Values from experiment

Researchers measured Rh (gas phase, for C2H4) and found that its heat of adsorption is 50 kcal/mol.

Researchers measured Pd ((111) face, binding energy of adsorbate to surface, for NO) and found that its heat of adsorption is 31 kcal/mol.

Researchers measured Fe (gas phase, for CO) and found that its heat of adsorption is 46 kcal/mol.

When Rh (film, initial heat, low coverage, evaporated film, for CO) is measured, the heat of adsorption is 46 kcal/mol.

When Ni (per C atom relative to free atom, averaged, densest face, for C) is measured, the heat of adsorption is 169 kcal/mol.

When C (graphite, cyclopropane; graphitized carbon black, isosteric, zero-coverage limit, for C3H6, 313 to 403 K) is measured, the heat of adsorption is 5.98 kcal/mol.

Researchers measured W (initial heat of chemisorption, per adsorbed atom, for Cs) and found that its heat of adsorption is 64 kcal/mol.

Researchers measured C (graphite, graphitized carbon black, isosteric, zero-coverage limit, for C2H4, 313 to 403 K) and found that its heat of adsorption is 4.4 kcal/mol.

Researchers measured Ir (region around (110), initial low coverage (maximum value), for Xe) and found that its heat of adsorption is 7 kcal/mol.

Researchers measured Cu2O (chemisorption, low coverage, surface pre-reduced in hydrogen, for CO, 298 K) and found that its heat of adsorption is 28 kcal/mol.

When Re (polycrystal, most strongly bound state (beta), for CO, 298 K) is measured, the heat of adsorption is 69.6 kcal/mol.

Researchers measured Pt (differential heat, dissociative chemisorption, for H2) and found that its heat of adsorption is 30 kcal/mol.

Researchers measured Al2O3 (chemisorption, for H2O, 491 to 717 K) and found that its heat of adsorption is 18.3 kcal/mol.

When Fe (catalyst, initial differential heat, for CO, 273 to 293 K) is measured, the heat of adsorption is 20 kcal/mol.

Researchers measured Pd (gas phase adsorption, for H2) and found that its heat of adsorption is 26 kcal/mol.

Researchers measured Fe (film, initial heat, at liquid air temperature, for N2) and found that its heat of adsorption is 10 kcal/mol.

Researchers measured Pt ((111) face, on-top site, for CO) and found that its heat of adsorption is 34.6 kcal/mol.

Researchers measured MnSO4 (approximate, coverage 0.004 umol/m2, thin layer on silica gel, for SO2, 323 K) and found that its heat of adsorption is 30 kcal/mol.

When W (film, initial heat, low coverage, evaporated film, for CO) is measured, the heat of adsorption is 126 kcal/mol.

When Ni ((110) face, low coverage, dissociative adsorption, for H2) is measured, the heat of adsorption is 22 kcal/mol.

When Rb0.63Na0.29(AlO2)(SiO2)1.31 (zeolite X, zero coverage, evacuated at 400 C, partly decationized, for C2H4) is measured, the heat of adsorption is 7.8 kcal/mol.

When Ta (integral heat, almost independent of coverage, for CO) is measured, the heat of adsorption is 128 kcal/mol.

When Cu ((100) face, approximate, for CO) is measured, the heat of adsorption is 15 kcal/mol.

When W ((210) face, for N2) is measured, the heat of adsorption is 75 kcal/mol.